Values from experiment

[measured] Mg (P63/mmc, hcp, 298.15 K): heat capacity = 24.89 J/(mol K)
[measured] Ca2Bi2O5 (298.15 K): heat capacity = 197.4 J/(mol K)
[measured] Rh (contains traces of Ir; mean over range, 283 to 370 K): heat capacity = 24.99 J/(mol K)
[measured] InAs (F-43m): heat capacity = 47.78 J/(mol K)
[measured] PuP (293 K): heat capacity = 63.2 J/(mol K)
[measured] FeCl2 (298 K): heat capacity = 76.65 J/(mol K)
[measured] AlB12 (tetragonal): heat capacity = 149.6 J/(mol K)
[measured] CaBi2O4 (298.15 K): heat capacity = 151.3 J/(mol K)